compound, source, Schottky barrier for electrons [eV]
"AlAs (vacuum cleaved, with Pt, 300 K)", lab-measured, 1
"Si ((111) face, (7x7) interface, laterally homogeneous, with Pb)", lab-measured, 0.67
"Si ((111) face, annealed 500 °C 1 h, quenched; inhomogeneous interface, with Al)", lab-measured, 0.78
"GaAs ((100) face, n-type, S at interface, with Ag)", lab-measured, 0.96
"GaN (n-type, with Pt)", lab-measured, 1.04
"SiC (P63mc, 4H, Si-face, few-layer graphene contact, thermal decomposition, with C)", lab-measured, 1.066
"SrTiO3 ((001) face, 2.7e+20 carriers per cm³, n-type, 0.5 wt% Nb-doped, field-dependent permittivity included, with SrRuO3, 298 K)", lab-measured, 1.35
"Ge (n-type, with Au)", lab-measured, 0.529
"SiC (P63mc, 6H, n-type, with Au)", lab-measured, 1.4
"SiC (P63mc, (0001) face, 6H, n-type, Si-face, as-deposited contact, with Co)", lab-measured, 0.79
"GaAs (n-type, Fermi level below conduction band minimum at high Al coverage, with Al, 60 to 300 K)", lab-measured, 0.7
"Si ((111) face, intimate contact on vacuum-cleaved surface, with Au)", lab-measured, 0.73
"ZnO (film, apparent barrier, ideality factor 2.9, inhomogeneous contact, ZnO on p-type Si, with Au, 298 K)", lab-measured, 0.6
"SiC (P63mc, (0001) face, 6H, n-type, Si-face, contact annealed at 400 C, with Co)", lab-measured, 0.9
"GaAs (contact annealed at 200-300 C, interdiffused, with Au)", lab-measured, 0.7
"GaAs ((110) face, n-type, cleaved surface air-exposed before Ag deposition, interfacial oxide, as-deposited, with Ag)", lab-measured, 0.96
"CdS (n-type, highest reported value, with Os, 300 K)", lab-measured, 0.53
"ZnO (film, flexible pulsed-laser-deposited diode, ideality factor 2.8, with Ag)", lab-measured, 0.54
"InSb (vacuum-cleaved and chemically prepared surfaces, with Ag, 77 K)", lab-measured, 0.18
"GaN (film, undoped n-type, grown on sapphire by HVPE, with Au)", lab-measured, 0.94
"CdS ((10-10) face, UHV-cleaved surface, no Al interlayer, with Au, 298 K)", lab-measured, 0.8
"SiC (P63mc, film, 4H, C face, n-type epilayer, with Ni)", lab-measured, 1.87
"CdSe (film, n-type, chemically deposited polycrystalline film, measured at 1 MHz, with Pt)", lab-measured, 0.62
"SiC (P63mc, 6H, n-type, terraced surface, with Ag)", lab-measured, 1.45